- U (α (orthorhombic), 293 K): heat capacity (experimental) 28 J/(mol K)
- Fe3O4 (297 to 372 K): heat capacity (experimental) 162 J/(mol K)
- ZnCO3 (R-3c, smithsonite, 298 K): heat capacity (experimental) 80 J/(mol K)
- Fe3O4 (magnetite, mean over 0 to 100 C, 273 to 373 K): heat capacity (experimental) 162 J/(mol K)
- K (Im-3m, A2 (bcc), 298 K): heat capacity (experimental) 30 J/(mol K)
- Cu (fcc, 293 K): heat capacity (experimental) 24 J/(mol K)
- Pt (historical 1819 data): heat capacity (experimental) 26 J/(mol K)
- Zr: heat capacity (experimental) 26 J/(mol K)
- Nb (mean over range, 273 to 373 K): heat capacity (experimental) 25 J/(mol K)
- Be3N2 (298 K): heat capacity (experimental) 65 J/(mol K)
- AlO(OH) (boehmite, 298 K): heat capacity (experimental) 54 J/(mol K)
- Mg2SiO4 (298 K): heat capacity (experimental) 118 J/(mol K)
- AlOOH (diaspore, 293 K): heat capacity (experimental) 53 J/(mol K)
- ZnS (F-43m, zincblende, mean over 0-100 C, 273 to 373 K): heat capacity (experimental) 47 J/(mol K)
- LiI (Fm-3m, rock salt, 295 K): heat capacity (experimental) 50 J/(mol K)
- Ti (P63/mmc, α, high purity): heat capacity (experimental) 25 J/(mol K)
- Bi2Te3 (R-3m, 298 K): heat capacity (experimental) 125 J/(mol K)
- Cr3C2 (298 K): heat capacity (experimental) 98 J/(mol K)
- Al (99.4% purity): heat capacity (experimental) 26 J/(mol K)
- Pt (standard conditions): heat capacity (experimental) 26 J/(mol K)
- Fe (ingot iron, commercial purity, 298 K): heat capacity (experimental) 25 J/(mol K)
- Lu (hexagonal, 273 K): heat capacity (experimental) 27 J/(mol K)
- CuSO4(H2O)5 (mean over the temperature range, 273 to 293 K): heat capacity (experimental) 281 J/(mol K)
- CaB2O4 (orthorhombic, 298 K): heat capacity (experimental) 104 J/(mol K)